Measured properties

SiO2 (at 589 nm, low cristobalite, mean index) | lab-measured | refractive index 1.485
ZnSO4(H2O)7 (P212121, at 589 nm, orthorhombic, least principal value) | lab-measured | refractive index 1.458
Ca3Fe4(OH)6(H2O)3(AsO4)4 (at 589 nm, arseniosiderite, pseudo-uniaxial, ordinary ray, in the basal plane) | lab-measured | refractive index 1.898
Al2SiO4F2 (Pnma, topaz, red light, natural Schneckenstein crystal, greatest principal value) | lab-measured | refractive index 1.623
Fe2S4O15(H2O)9 (at 589 nm, rhomboclase, middle principal value) | lab-measured | refractive index 1.55
Eu2O3 (film, at 290 nm) | lab-measured | refractive index 2.01
SiO2 (quartz, in the basal plane) | lab-measured | refractive index 1.546
InP | lab-measured | refractive index 3.29
Ag (at 560 nm, 273 K) | lab-measured | refractive index 0.12
H7KCa2(PO4)4(H2O)2 (at 589 nm, least principal value) | lab-measured | refractive index 1.519
BaTiO3 (in the basal plane) | lab-measured | refractive index 2.437
Zn2GeO4 (at 589 nm, middle principal value) | lab-measured | refractive index 1.769
SiO2 (amorphous, film, at 633 nm, thermal oxide on silicon) | lab-measured | refractive index 1.46
Bi2O3 (at 589 nm) | lab-measured | refractive index 2.45
CaWO4 (I41/a, at 589 nm, scheelite, mean of the principal indices) | lab-measured | refractive index 1.93
ZnS (film, at 550 nm) | lab-measured | refractive index 2.35
CaO (at 589 nm, lime, cubic) | lab-measured | refractive index 1.837
Mn4Zn3(CO3)2(OH)10 (C2/c, at 589 nm, loseyite, least principal value) | lab-measured | refractive index 1.637
ZrSiO4 (at 589 nm, zircon, in the basal plane) | lab-measured | refractive index 1.926
Cs2Cr2O7 (at 589 nm, triclinic, single value) | lab-measured | refractive index 1.95
CoDyF5 (at 589 nm, least principal value) | lab-measured | refractive index 1.547
Y3Al5O12 (Ia-3d, garnet, 298 K) | lab-measured | refractive index 1.82
CaMgSi2O6 (at 589 nm, diopside, middle principal value) | lab-measured | refractive index 1.6835
ZnSe (at 546 nm, 293 K) | lab-measured | refractive index 2.662